Measurements on KH2AsO4 (298 K) yield a unit cell of a = 7.63 Å.
By experiment, one obtains for Ag7.31Sn0.31P0.69S6 (cubic) a unit cell of a = 10.53 Å.
By experiment, one obtains for BeSe (F-43m, sphalerite, 298 K) a unit cell of a = 5.14 Å.
By experiment, one obtains for (NH4)2PdCl6 (Fm-3m, I1_1 cubic) a unit cell of a = 9.9 Å.
Measurements on NiP2 (NiP2 type, monoclinic) yield a unit cell of a = 6.37 Å.
Measurements on Na3PaF8 (tetragonal) yield a unit cell of a = 5.49 Å, c = 10.89 Å.
By experiment, one obtains for KPO2F2 (barite type) a unit cell of a = 8.04 Å, b = 6.21 Å, c = 7.63 Å.
By experiment, one obtains for GeAsSe (orthorhombic) a unit cell of c = 11.69 Å.
Measurements on Sr2FeReO6 (tetragonal double perovskite) yield a unit cell of a = 5.56 Å, c = 7.85 Å.
Measurements on PrGaO3 (orthorhombic perovskite-like) yield a unit cell of a = 5.46 Å, b = 5.49 Å, c = 7.73 Å.
By experiment, one obtains for Ni(H2O)6SiF6 (S6_1) a unit cell of a = 9.27 Å, c = 9.52 Å.
Measurements on LiCl (rock-salt) yield a unit cell of a = 5.14 Å.
By experiment, one obtains for InAlCdO4 (R-3m, (1,1)-type) a unit cell of c = 27.5 Å.
By experiment, one obtains for LaOF (R-3m, γ) a unit cell of a = 4.05 Å, c = 20.04 Å.
Measurements on Cr3Os (Pm-3n, A15) yield a unit cell of a = 4.7 Å.
Measurements on Fe (fcc, high-temperature phase) yield a unit cell of a = 3.67 Å.
By experiment, one obtains for Ga4Pb4GeS12 (tetragonal) a unit cell of a = 12.67 Å, c = 6.13 Å.
Measurements on VN (face centred cubic) yield a unit cell of a = 4.14 Å.
By experiment, one obtains for MnTiO3 (R-3, E2_2 (ilmenite type)) a unit cell of a = 5.14 Å, c = 14.36 Å.
Measurements on Bi2Pt (β, hexagonal) yield a unit cell of c = 6.25 Å.
By experiment, one obtains for Ni2P (P-62m, powder, Fe2P type) a unit cell of a = 5.86 Å.
Measurements on In0.52Al0.48As (300 K) yield a unit cell of a = 5.87 Å.
By experiment, one obtains for Rb2Pd3Se4 (orthorhombic, K2Pd3Se4 type) a unit cell of a = 11.08 Å, b = 27.09 Å, c = 6.35 Å.
Measurements on AgCrO2 (R-3m) yield a unit cell of a = 2.98 Å, c = 18.51 Å.
By experiment, one obtains for Ni5Al4(OH)18(SO4)2(H2O)10 (carrboydite) a unit cell of a = 9.14 Å, c = 10.34 Å.
Measurements on C (α, hexagonal (graphite)) yield a unit cell of a = 2.46 Å, c = 6.7 Å.
Measurements on HgIn2Se4 (tetragonal) yield a unit cell of a = 5.77 Å.
By experiment, one obtains for K0.08TiS2 (powder) a unit cell of a = 3.4 Å, c = 75.5 Å.
Measurements on Co0.1Mg0.9Al2O4 (Fd-3m, spinel, quenched from 1473 K) yield a unit cell of a = 8.08 Å.
Measurements on Mg2Cu6Al5 (D8c) yield a unit cell of a = 8.31 Å.
By experiment, one obtains for Ca3Si6O15(H2O)7 (nekoite) a unit cell of a = 7.59 Å, b = 9.79 Å, c = 7.34 Å.
By experiment, one obtains for Mg2TiO4 (Fd-3m, ceramic, cubic spinel, as sintered) a unit cell of a = 8.45 Å.